Measured properties

composition, source, magnetic order
DyFe6Ge6, lab-measured, antiferromagnetic